Laboratory data

Experiments find that BaAl2Si2O8 (celsian) has a unit cell of a = 8.62 Å, b = 13.08 Å, c = 14.41 Å.
Experiments find that SmOOH (P-421m, tetragonal) has a unit cell of a = 5.71 Å, c = 5.599 Å.
Experiments find that GdCoO3 (orthorhombic) has a unit cell of a = 5.228 Å, b = 5.404 Å, c = 7.436 Å.
Experiments find that KPO3 (monoclinic polyphosphate, P21/a setting) has a unit cell of a = 14.02 Å, b = 4.54 Å, c = 10.28 Å.